Values from experiment

Measurements on Ir (at 420 nm) yield a reflectance of 62.5 %.
By experiment, one obtains for NiAs2 (at 1000 nm, pararammelsbergite, mean of measurements, unpolarised light, polished ore section) a reflectance of 58.6 %.
By experiment, one obtains for Al2O3 (at 590 nm) a reflectance of 7.6 %.
Measurements on AgSbS2 (at 625 nm, miargyrite, unpolarised, mean of measurements) yield a reflectance of 30.5 %.
Measurements on Al (film, at 650 nm) yield a reflectance of 90.7 %.
By experiment, one obtains for Cu3AsS4 (at 546 nm, enargite, in air, polarised, R2 (higher) vibration direction) a reflectance of 25.2 %.
By experiment, one obtains for Be (at 700 nm, polished surface, 293 K) a reflectance of 48 %.
Measurements on Ag2Te (P21/c, at 400 nm, hessite, R2 polarisation) yield a reflectance of 43.5 %.
Measurements on MnO (Fm-3m, at 470 nm, halite structure) yield a reflectance of 14.7 %.
By experiment, one obtains for MnS (alabandite, in air, visible light, rounded) a reflectance of 25 %.
By experiment, one obtains for Si (at 800 nm, 298 K) a reflectance of 32.8 %.
Measurements on PtSn (P63/mmc, at 580 nm, niggliite, R1, lower of two polarisations, natural mineral) yield a reflectance of 45 %.
Measurements on Sb2S3 (at 650 nm, stibnite, middle principal value) yield a reflectance of 39.6 %.
Measurements on Ni (at 650 nm, synthetic material) yield a reflectance of 67 %.
Measurements on Ge (at 30000 nm) yield a reflectance of 33 %.
By experiment, one obtains for InSb (at 619.9 nm, calculated from measured n and k) a reflectance of 44.3 %.
Measurements on CuFe2S3 (at 1000 nm, cubanite, unpolarised, mean of measurements on natural mineral) yield a reflectance of 44.3 %.
Measurements on CaMnSiO4 (at 589 nm, glaucochroite, minimum of anisotropic reflectance) yield a reflectance of 6.8 %.
Measurements on Pt (film, at 650 nm, electrolytically deposited, normal incidence) yield a reflectance of 66.5 %.
By experiment, one obtains for TlFe2S3 (at 640 nm, picotpaulite, R1, lower reflectance of polished section) a reflectance of 26.5 %.
Measurements on Hg3S2Cl2 (I213, at 589 nm, corderoite) yield a reflectance of 15.1 %.
Measurements on Cu (film, at 10000 nm) yield a reflectance of 98.8 %.
By experiment, one obtains for Pt (natural mineral, in air) a reflectance of 70 %.
By experiment, one obtains for Pt (at 800 nm, polished massive metal) a reflectance of 70 %.